Pr2Fe17N2.6 (weighted average over sites, for Fe, 85 K) by measurement -> hyperfine field 332 kOe
MnFe2O4 (Fd-3m, spinel, octahedral B site, for Fe, 298 K) by measurement -> hyperfine field 430 kOe
GdCo2 (Fd-3m, cubic Laves, for Co, 1.4 K) by measurement -> hyperfine field 61 kOe
Na3Fe5O9 (Fe(2) tetrahedral site, extrapolated to 0 K, for Fe, 0 K) by measurement -> hyperfine field 506 kOe
La0.8Sr0.2FeO3 (powder, Fe5+ sextet, 8% abundance, for Fe, 150 K) by measurement -> hyperfine field 261 kOe
GdFe3 (R-3m, PuNi3 type, h1 site, for Fe, 4.2 K) by measurement -> hyperfine field 259 kOe
(Fe0.75Rh0.25)2O3 (R-3c, corundum, for Fe, 82 K) by measurement -> hyperfine field 530 kOe
Cu2FeSnS4 (transferred field at Sn nucleus, approximate, for Sn, 4.2 K) by measurement -> hyperfine field 20 kOe
Fe79P5B16 (amorphous, average over field distribution, for Fe, 300 K) by measurement -> hyperfine field 255 kOe
Fe3.6Ni0.4N (corner site, for Fe, 300 K) by measurement -> hyperfine field 363 kOe
Fe2.8Sn0.2O4 (powder, Sn4+ on B site, for Sn, 300 K) by measurement -> hyperfine field 184 kOe
Fe3O4 (magnetite, octahedral B site, magnetite in rust layer, for Fe) by measurement -> hyperfine field 460 kOe